Values from experiment

By experiment, one obtains for MnSi1.7326 (Nowotny chimney ladder, Si sublattice of incommensurate composite structure) a unit cell of c = 2.52 Å.
Measurements on CaTiSiO5 (sphene (titanite)) yield a unit cell of a = 6.56 Å, b = 8.72 Å, c = 7.44 Å.
Measurements on Li2(Si0.25Ge0.75)2O5 (orthorhombic, Abm2 setting) yield a unit cell of a = 5.99 Å, b = 15.05 Å, c = 4.94 Å.
By experiment, one obtains for BaOs4Sb12 (Im-3, filled skutterudite) a unit cell of a = 9.335 Å.